- Sb2O4: density (measured) 6.59 g/cm³
- Gd2SiO5 (monoclinic, Ce-doped): density (measured) 6.71 g/cm³